Experimental results

compound & method & static permittivity \\
\hline
K0.5Na0.5NbO3 (ceramic, at 100 kHz) & experiment & 290 \\
Sr0.5Ba0.5Nb2O6 (tetragonal (4mm), along c) & experiment & 282 \\
Pb(Zn0.3333Nb0.6667)O3 (rhombohedral, constant stress, poled along the measured direction, along [111]) & experiment & 900 \\
SiC (6H) & experiment & 9.7 \\
ZnS (wurtzite, clamped, in the basal plane) & experiment & 8.7 \\
MgF2 (along c) & experiment & 4.87 \\
CsCl (Pm-3m, CsCl type) & experiment & 6.95 \\
ZrO2 (film, tetragonal, as-deposited MOCVD film, 5 kHz to 1000 kHz) & experiment & 19 \\